## S (monoclinic, specific gravity relative to water, 293 K)
Measured results
density: 1.96 g/cm³

## KBF4 (Pnma, orthorhombic)
Measured results
density: 2.505 g/cm³